Task: give the experimental result for W (volume diffusion, low Th concentration, for Th, 1993 to 2523 K).
Answer: diffusion prefactor D0 1 cm²/s

Q: What diffusion prefactor D0 has been measured for Ge (for P, 873 to 1123 K)?
A: 2.5 cm²/s.

Q: What diffusion prefactor D0 has been measured for Fe0.9755V0.0245 (polycrystal, for C, 1173 to 1598 K)?
A: 54.7 cm²/s.

Q: What diffusion prefactor D0 has been measured for Co0.2Ni0.8 (intrinsic diffusion in concentration gradient, for Ni, 1263 to 1423 K)?
A: 0.136 cm²/s.

Task: give the experimental result for Si (for Ni).
Answer: diffusion prefactor D0 0.002 cm²/s

Q: What diffusion prefactor D0 has been measured for UO2 (polycrystal, for O, 1053 to 1523 K)?
A: 0.26 cm²/s.

Q: What diffusion prefactor D0 has been measured for Pd0.9Rh0.1 (foil prehistory unknown, for H)?
A: 0.0104 cm²/s.

Task: give the experimental result for Ag (for Sb).
Answer: diffusion prefactor D0 0.29 cm²/s

Task: give the experimental result for Fe (γ, for N).
Answer: diffusion prefactor D0 0.91 cm²/s

Task: give the experimental result for V (polycrystal, for U, 1373 to 1773 K).
Answer: diffusion prefactor D0 0.0001 cm²/s

Task: give the experimental result for Fe (α and δ, 750-900 C and 1400-1450 C combined, for S, 1023 to 1723 K).
Answer: diffusion prefactor D0 1.35 cm²/s

Task: give the experimental result for Si (for Bi).
Answer: diffusion prefactor D0 770 cm²/s

Task: give the experimental result for Cu0.69Zn0.31 (α, for Zn, 850 to 1178 K).
Answer: diffusion prefactor D0 0.73 cm²/s

Task: give the experimental result for Cu (for Cd, 1043 to 1343 K).
Answer: diffusion prefactor D0 0.935 cm²/s

Task: give the experimental result for Ge (for Ge, 702 to 1177 K).
Answer: diffusion prefactor D0 25.4 cm²/s

Q: What diffusion prefactor D0 has been measured for Ni (chemical diffusion, 0-16.5 at.% V, for V, 1373 to 1573 K)?
A: 0.287 cm²/s.